Experimental results

Mg3(OH)2(Si2O5)2 (at 589 nm, middle principal value) | measured | refractive index 1.575
Na3AlF6 (P21/c, at 589 nm, α, cryolite, least principal value) | measured | refractive index 1.3385
Ni (film, at 633 nm, sputtered 300 nm film) | measured | refractive index 1.8
Ca3Ti2O7 (at 589 nm, in the basal plane) | measured | refractive index 2.22
CsBH4 (at 589 nm) | measured | refractive index 1.498
NH4Fe(SO4)2(H2O)12 (at 486.1 nm, alum) | measured | refractive index 1.4929
PtSb2 (Pa-3, at 16000 nm, pyrite, 10 K) | measured | refractive index 5.5
Fe2Al8.67O6(OH)2(SiO4)4 (C2/m, at 589 nm, staurolite, greatest principal value) | measured | refractive index 1.761
AgBr (film, at 550 nm) | measured | refractive index 2.25
CsCl | measured | refractive index 1.645
ZnS (P63mc, at 589 nm, wurtzite, in the basal plane) | measured | refractive index 2.372
La(OH)3 (at 589 nm, along c) | measured | refractive index 1.768
CuBr (at 532 nm) | measured | refractive index 2.152
Rb2Mg(SO4)2(H2O)6 (at 656 nm, greatest principal value) | measured | refractive index 1.4756
AgCl (at 589 nm, synthetic, 297 K) | measured | refractive index 2.09
InP (at 495.9 nm) | measured | refractive index 3.818